formula, source, thermal conductivity [W/(cm K)]
"W (purity at least 99.9%, 1800 K)", lab-measured, 1.03
"Cu (purity at least 99.9%, 80 K)", lab-measured, 5.7
"CoSi2 (along [111], 633 K)", lab-measured, 0.38
LiInS2, lab-measured, 0.076
"In0.12Ga0.88As (polycrystal, undoped or lightly doped, 298 K)", lab-measured, 0.082
"LiYF4 (tetragonal, Nd-doped)", lab-measured, 0.06
"SiC (β, along [111], 2273 K)", lab-measured, 0.125
"Ce (γ, 298 K)", lab-measured, 0.113
"Ge (typical value, high purity, 100 K)", lab-measured, 2.32
"Cd (purity at least 99.9%, 100 K)", lab-measured, 1.03
"AlAs (F-43m, zincblende, 298 K)", lab-measured, 0.98
"Y2O3 (ceramic, corrected to full density, 2493.2 K)", lab-measured, 0.058
"Hf (P63/mmc, polycrystal, hcp, 295 K)", lab-measured, 0.22
"Cu (electrolytic (ETP) copper, typical value, 298 K)", lab-measured, 3.9
"C (Fd-3m, film, diamond, ultrananocrystalline film, grain-boundary limited, 298 K)", lab-measured, 0.1
V (1973 K), lab-measured, 0.51